{"formula": "SiO2 (amorphous, molecular water, diffusion-reaction analysis, for H2O)", "source": "lab-measured", "activation energy of diffusion [kJ/mol]": 70}
{"formula": "Nb (for Sn, 2123 to 2673 K)", "source": "lab-measured", "activation energy of diffusion [kJ/mol]": 330.3}
{"formula": "Al2O3 (R-3c, α, for O, 1750 to 1950 K)", "source": "lab-measured", "activation energy of diffusion [kJ/mol]": 615}
{"formula": "Fe (γ, intragranular, for C)", "source": "lab-measured", "activation energy of diffusion [kJ/mol]": 133.89}
{"formula": "MgO (for Cr, 1573 to 1973 K)", "source": "lab-measured", "activation energy of diffusion [kJ/mol]": 284.74}
{"formula": "Al (for Li, 803 to 923 K)", "source": "lab-measured", "activation energy of diffusion [kJ/mol]": 126}
{"formula": "Nb (for Co, 1580 to 1920 K)", "source": "lab-measured", "activation energy of diffusion [kJ/mol]": 275}
{"formula": "Cu (for Cu, 992 to 1355 K)", "source": "lab-measured", "activation energy of diffusion [kJ/mol]": 211}